Measured properties

[measured] Mo0.274Re0.253Ru0.335Pd0.051Pt0.087 (hcp): electron–phonon coupling constant = 0.59
[measured] Al (amorphous, strongly disordered): electron–phonon coupling constant = 0.66
[measured] Na0.31CoO2(H2O)1.3 (polycrystal): electron–phonon coupling constant = 0.57
[measured] Nb0.4Mo0.6 (bcc, from Tc and Debye temperature, mu* = 0.13 assumed, McMillan): electron–phonon coupling constant = 0.31
[measured] La0.60Y0.40 (P63/mmc, dhcp, from Tc and Debye temperature with mu* = 0.17, McMillan): electron–phonon coupling constant = 0.6
[measured] Ti (film, from relaxation rate using literature mean-square phonon frequency, 298 K): electron–phonon coupling constant = 0.58
[measured] TaNb2HfZrTi (assuming Coulomb pseudopotential 0.13, McMillan): electron–phonon coupling constant = 0.9
[measured] Nb0.85Mo0.15 (bcc, from measured Tc with mu* = 0.13, McMillan): electron–phonon coupling constant = 0.7